By experiment, one obtains for CaMgSi2O6 (at 589 nm, diopside, mean value) a refractive index of 1.7.
By experiment, one obtains for CsI (at 656 nm) a refractive index of 1.7784.
By experiment, one obtains for Pb2SO4F2 (at 589 nm, least principal value) a refractive index of 1.872.
Measurements on Si (amorphous, at 10600 nm, 298 K) yield a refractive index of 3.7.
Measurements on Sr5(PO4)3Cl (at 589 nm, in the basal plane) yield a refractive index of 1.655.
By experiment, one obtains for Ba2SiO4 (at 589 nm, least principal value) a refractive index of 1.81.
By experiment, one obtains for Pr2O2SO4 (at 589 nm, middle principal value) a refractive index of 1.917.
By experiment, one obtains for LiNbO3 (at 1064 nm, congruent composition, in the basal plane) a refractive index of 2.2325.
By experiment, one obtains for TlBr (at 4300 nm) a refractive index of 2.35.
By experiment, one obtains for Al2SiO5 (at 589 nm, orthorhombic) a refractive index of 1.66.
Measurements on KHSO4 (at 589 nm, middle principal value) yield a refractive index of 1.452.
Measurements on Na3AlF6 (at 589 nm, cryolite, monoclinic) yield a refractive index of 1.3389.
By experiment, one obtains for RbTiOAsO4 (at 486.13 nm, middle principal value, 293 K) a refractive index of 1.872.
Measurements on PbMoO4 (I41/a, at 643.8 nm, along c) yield a refractive index of 2.2581.
Measurements on Pb5(PO4)3Cl (at 589 nm, pyromorphite, along c) yield a refractive index of 2.048.
By experiment, one obtains for SnS2 (along c) a refractive index of 2.16.
By experiment, one obtains for NaAlSiO4 (at 589 nm, greatest principal value) a refractive index of 1.537.
Measurements on Cs2Mg(SO4)2(H2O)6 (at 486.1 nm, monoclinic Tutton's salt, middle principal value) yield a refractive index of 1.4912.
Measurements on ZnCO3 (at 589 nm, smithsonite, mean index) yield a refractive index of 1.73.
By experiment, one obtains for Ge (at 38000 nm) a refractive index of 4.
Measurements on Be3Al2Si6O18 (at 589 nm, beryl, natural emerald, Cr/V-bearing, in the basal plane) yield a refractive index of 1.578.
By experiment, one obtains for BeAl2O4 (Pnma, at 589 nm, chrysoberyl, natural mineral, varies with Fe content, greatest principal value) a refractive index of 1.756.
By experiment, one obtains for KBH4 (at 589 nm, cubic, 298 K) a refractive index of 1.494.
Measurements on Bi4Ge3O12 (I-43d) yield a refractive index of 2.15.
By experiment, one obtains for AgCl (at 589 nm, cerargyrite, cubic, natural mineral) a refractive index of 2.07.
By experiment, one obtains for Ge (at 20000 nm, n-type) a refractive index of 4.
By experiment, one obtains for Sc2O3 (film, at 300 nm, substrate 250-300 C) a refractive index of 1.9.
Measurements on TiO2 (P42/mnm, rutile, visible light, along c) yield a refractive index of 2.903.
Measurements on CaO (at 589 nm, cubic) yield a refractive index of 1.83.
Measurements on KF (at 300 nm) yield a refractive index of 1.38.
Measurements on Ge2Sb2Te5 (Fm-3m, film, at 650 nm, rock salt) yield a refractive index of 4.4.
By experiment, one obtains for MgSiO3 (at 589 nm, enstatite, least principal value) a refractive index of 1.65.